## BaZrO3
Measured results
band gap: 5.3 eV

## LiInS2 (298 K)
Measured results
band gap: 3.57 eV

## Fe2O3 (R-3c, hematite (α))
Measured results
band gap: 2.02 eV

## SiC (R3m, 21R, 4.2 K)
Measured results
band gap: 2.85 eV

## FeSi2 (thermal gap extrapolated to 0 K, intrinsic resistivity, 0 K)
Measured results
band gap: 0.88 eV

## Te (linear extrapolation to 0 K, approximate, 0 K)
Measured results
band gap: 0.36 eV

## GaN (298 K)
Measured results
band gap: 3.44 eV

## Al0.9Ga0.1As (p+ window layer)
Measured results
band gap: 2.1 eV

## HfO2 (film, ALD film, REELS onset)
Measured results
band gap: 5.56 eV

## In0.03Ga0.97As0.99N0.01 (film, approximate, n-type MOCVD base layer)
Measured results
band gap: 1.2 eV

## AlAs (F-43m, zincblende, indirect, optical, 0 K)
Measured results
band gap: 2.23 eV

## ZrSiO4 (amorphous)
Measured results
band gap: 6.0 eV